[experimental] FePO4 (P3121, low-quartz): unit cell = a = 5.051 Å, c = 11.27 Å
[experimental] Zn2SnO4 (Fd-3m, spinel): unit cell = a = 8.61 Å
[experimental] Ni0.721P0.208Sn0.071 (Fm-3m, T2, C6Cr23 type, annealed at 850 C, composition by EPMA): unit cell = a = 11.116 Å
[experimental] Cr2AlC (polycrystal): unit cell = a = 2.858 Å, c = 12.818 Å
[experimental] LiNbO3 (stoichiometric): unit cell = c = 13.867 Å
[experimental] MgSO4(H2O) (kieserite): unit cell = a = 6.9 Å, c = 7.54 Å
[experimental] N2H6Cl2 (solid, cubic): unit cell = a = 7.89 Å
[experimental] Dy0.7Hf0.3Al3 (Pm-3m, AuCu3 type): unit cell = a = 4.186 Å
[experimental] Au (cF4): unit cell = a = 4.079 Å
[experimental] Y0.46Zr0.77O2.23 (film, cubic, 150 nm epitaxial film on Si(100), composition nominal from target): unit cell = a = 5.18 Å
[experimental] Th2N3 (La2O3 type): unit cell = a = 3.88 Å, c = 6.18 Å
[experimental] AgYSe2 (orthorhombic, AgErSe2 type): unit cell = a = 4.23 Å, b = 6.95 Å, c = 13.84 Å
[experimental] CeB6 (simple cubic): unit cell = a = 4.141 Å
[experimental] Pb4.65Bi20.90S36 (orthorhombic): unit cell = a = 13.343 Å, b = 60.022 Å, c = 4.033 Å
[experimental] RbH (Fm-3m, rock salt): unit cell = a = 6.05 Å
[experimental] Mn2GeTe4 (orthorhombic): unit cell = a = 13.95 Å
[experimental] Hg(NH2)Cl: unit cell = a = 5.156 Å, b = 6.716 Å, c = 4.353 Å
[experimental] CdLi (γ cF16): unit cell = a = 6.7 Å
[experimental] U2O5 (orthorhombic): unit cell = a = 8.27 Å, b = 31.65 Å, c = 6.72 Å
[experimental] La1.84Sr0.16CuO4 (body-centered tetragonal): unit cell = a = 3.81 Å, c = 13.2 Å
[experimental] Ti3O (298 K): unit cell = c = 9.48 Å
[experimental] CoO (rock-salt): unit cell = a = 4.259 Å
[experimental] FeO(OH) (goethite (α-FeOOH), 298 K): unit cell = a = 4.602 Å, b = 9.992 Å, c = 3.021 Å
[experimental] LiCl (Fm-3m, rock-salt (B1), 298 K): unit cell = a = 5.13 Å